Experimental results

As measured, Na2HP3O9 (P-1, triclinic, for O-H) is found to have a bond length of 0.86 Å.
PbTiO3 (perovskite, mean of 6 bonds, for Ti-O) was studied experimentally, and its bond length equals 2.013 Å.
As measured, FeSiO3 (mean Si-O distance in the silicate tetrahedra, for Si-O) is found to have a bond length of 1.619 Å.
As measured, TbP5O14 (P21/c, monoclinic I, mean over coordination polyhedron, for Tb-O) is found to have a bond length of 2.392 Å.
WO2 (monoclinic, shorter of two alternating W-W distances along chains, for W-W) was studied experimentally, and its bond length equals 2.48 Å.
K2MoCl6 (Fm-3m, powder, K2PtCl6 type, for Mo-Cl) was studied experimentally, and its bond length equals 2.31 Å.
As measured, NpN (Fm-3m, rocksalt, for Np-N) is found to have a bond length of 2.4435 Å.
As measured, ZrBr (rhombohedral, between the two metal layers of a slab, for Zr-Zr) is found to have a bond length of 3.13 Å.
As measured, ThSb (for Th-Sb) is found to have a bond length of 3.16 Å.
As measured, CeO2 (Fm-3m, fluorite type, for Ce-O) is found to have a bond length of 2.34 Å.
FeO (stoichiometric, high-spin, octahedral Fe, for Fe-O) was studied experimentally, and its bond length equals 2.1615 Å.
CsCu2Cl3 (shortest Cu-Cl bond, for Cu-Cl) was studied experimentally, and its bond length equals 2.37 Å.